{"formula": "(ZrO2)0.97(Y2O3)0.03 (ceramic, sintered, density 5.966 g/cm3)", "source": "experimental", "Knoop hardness [GPa]": 10.8}